Reported measurements

Measurements on As (Cmce, at 580 nm, arsenolamprite, R2, natural mineral) yield a reflectance of 48 %.

Measurements on Co0.54Al0.46 (Pm-3m, at 720 nm, CsCl structure, polished and annealed, hemispherical collection, 298 K) yield a reflectance of 56 %.

By experiment, one obtains for TlFeS2 (at 580 nm, raguinite, R1, lower of the two polarised values) a reflectance of 26 %.

Measurements on Au ((110) face, at 124 nm, electropolished) yield a reflectance of 13 %.

Measurements on OsS2 (Pa-3, at 580 nm, erlichmanite (pyrite type), natural mineral with minor Rh and Ir) yield a reflectance of 42 %.

Measurements on Zn (at 545 nm, along c) yield a reflectance of 83 %.

By experiment, one obtains for Ni (at 10000 nm, buffed, about 5 deg incidence, relative to silver mirror, 344 K) a reflectance of 98 %.

By experiment, one obtains for NiAs2 (rammelsbergite, white light (3050 K source), relative to pyrite 54.5%, mean over orientations, 298 K) a reflectance of 59 %.

By experiment, one obtains for Hg2Cl2 (at 63000 nm, residual-ray band) a reflectance of 4.5 %.

By experiment, one obtains for Ni9Sb2S8 (P4/mmm, at 640 nm, tučekite, R2, polished section, natural mineral with minor Fe, Co) a reflectance of 51 %.

By experiment, one obtains for Pt (polycrystal, at 1500 nm, fcc, polished) a reflectance of 81 %.

By experiment, one obtains for SiO (amorphous, at 619.9 nm) a reflectance of 11 %.